Values from experiment

InSb (heavy holes) was studied experimentally, and its hole mass equals 0.44 m_e.
As measured, GaSb (single effective mass) is found to have a hole mass of 0.5 m_e.
GaAs (rounded to two digits, light holes, 298 K) was studied experimentally, and its hole mass equals 0.076 m_e.
CuBr was studied experimentally, and its hole mass equals 1.4 m_e.
As measured, CuGaS2 is found to have a hole mass of 0.69 m_e.
As measured, Ge is found to have a hole mass of 0.4 m_e.
As measured, CdS (average weighted mass) is found to have a hole mass of 0.8 m_e.
As measured, SiC (6H, transverse) is found to have a hole mass of 0.66 m_e.